With a gap of 5.7 eV, Gd₃Ga₅O₁₂ is an insulator.

The valence and conduction bands of GaP0.2As0.8 are separated by 1.65 eV.